Laboratory data

Er (lower transition, antiferromagnetic above) | experimental | Curie temperature 20 K
Sc2FeRu2.04Ir2.96B2 | experimental | Curie temperature 85 K